compound	formation enthalpy (experimental) [kJ/mol]
Fe3O4 (magnetite, 298 K)	-1118
CrF4 (298 K)	-1199.5
MnSO4(H2O)7 (mallardite, 298.15 K)	-3139
Zn(OH)2 (298 K)	-641.9
PuF4	-1846
CaTiO3 (perovskite, orthorhombic, 298 K)	-1661
Ag3AsO4 (298.15 K)	-634.29
NaBH4	-192